Energy gap
- Cu3BiS3: 1.2 eV
- CuI: 3.0 eV
- Cu0.8Ni0.2: 0 eV
- CuTeCl: 1.4 eV